Measured properties

| composition | Curie-Weiss temperature [K], experimental |
|---|---|
| Ce2Ni2Sn (Immm, W2CoB2 type, Curie-Weiss fit above 80 K with Pauli term) | -58 |
| NiS2 (Pa-3, vaesite, fit to 90-435 K data) | -1025 |
| Ho (fitted above 195 C) | 87 |
| Tb0.4Y0.6Ni2B2C (along c) | -42.5 |
| FePt3 (Pm-3m, Cu3Au (L1_2) type, ordered, approximate) | -120 |
| La12Fe57.5As41 (Pmmn, modified Curie-Weiss fit) | 128.5 |
| TmFe2Ge2 | -0.8 |
| HoNiSi2 (Cmcm, CeNiSi2 type) | 3 |